Laboratory data

Np(BH4)4 (P42/nmc, for Np-B, 130 K) by measurement -> bond length 2.46 Å
Ni2P2O7 (P21/c, α, to bridging oxygen of diphosphate, for P-O, 298 K) by measurement -> bond length 1.6 Å
ThPd3 (P63/mmc, powder, D0_24 (TiNi3 type), for Th-Pd) by measurement -> bond length 2.929 Å
KI (Fm-3m, NaCl structure, half the experimental lattice constant, for K-I) by measurement -> bond length 3.53 Å